As measured, Si ((100) face, p-type, H-terminated surface, annealed at 460 C, interface silicided, with Hf) is found to have a Schottky barrier for holes of 0.53 eV.

CuGaS2 (effective, ideality factor 1.5, with Cu) was studied experimentally, and its Schottky barrier for holes equals 0.9 eV.

InP (in hydrogen, with Rh) was studied experimentally, and its Schottky barrier for holes equals 0.81 eV.

As measured, Si (p-type, with Y) is found to have a Schottky barrier for holes of 0.7 eV.